[experimental] Ag (Fm-3m, fcc, annealed): Young's modulus = 76 GPa
[experimental] Nb (Im-3m, bcc): Young's modulus = 102 GPa
[experimental] Al2O3 (polycrystal, FP alumina fibre, longitudinal): Young's modulus = 379 GPa
[experimental] AgCl0.5Br0.5 (cubic): Young's modulus = 20 GPa
[experimental] Si3N4 (ceramic, 97% dense, 293 K): Young's modulus = 290 GPa
[experimental] SiC (amorphous, film): Young's modulus = 258 GPa
[experimental] Li: Young's modulus = 11.47 GPa
[experimental] Fe (polycrystal, annealed, commercial purity): Young's modulus = 211 GPa
[experimental] Be (polycrystal, grades I-70-H and I-220-H, 298 K): Young's modulus = 287 GPa
[experimental] Al2O3 (sapphire): Young's modulus = 430 GPa
[experimental] Ba: Young's modulus = 12.7 GPa
[experimental] Sn: Young's modulus = 54 GPa
[experimental] NiFe2O4 (Fd-3m, inverse spinel, approximate value, 298 K): Young's modulus = 160 GPa
[experimental] Cd (minimum over crystal directions): Young's modulus = 28.3 GPa
[experimental] Sn (polycrystal, cast, 293 K): Young's modulus = 50 GPa
[experimental] Ba0.075Sr0.025Yb0.1Co4Sb12 (Im-3, polycrystal, skutterudite, 99.4% dense, 298 K): Young's modulus = 144 GPa
[experimental] Nb (isotropic mean value): Young's modulus = 103 GPa
[experimental] Ni (polycrystal, magnetically biased, constant flux density B): Young's modulus = 210 GPa
[experimental] ZnS (polycrystal, hot-pressed): Young's modulus = 96.46 GPa
[experimental] MgAl2O4 (Fd-3m, ceramic, spinel, 773 K): Young's modulus = 240 GPa
[experimental] Cr (whisker, along whisker axis): Young's modulus = 241 GPa
[experimental] C (monolayer, graphene, pristine, defect-free, approximate value, in the basal plane): Young's modulus = 1100 GPa
[experimental] Ti (polycrystal, annealed, longitudinal direction, 296 K): Young's modulus = 120 GPa
[experimental] Mg2B2O5 (whiskers, presumably along whisker axis): Young's modulus = 264.6 GPa
[experimental] YB6: Young's modulus = 383 GPa
[experimental] MoNbTaW: Young's modulus = 220 GPa
[experimental] SiO2 (P42/mnm, stishovite): Young's modulus = 536.2 GPa
[experimental] Al87Ni8.7Ce4.3 (amorphous): Young's modulus = 46 GPa
[experimental] BeO: Young's modulus = 283 GPa
[experimental] Al2O3 (ceramic, specific gravity 3.8, 293 K): Young's modulus = 345 GPa
[experimental] TiC (Fm-3m, NaCl type): Young's modulus = 510 GPa
[experimental] SiC (ceramic, ceramic of density 3.1 g/cm3): Young's modulus = 400 GPa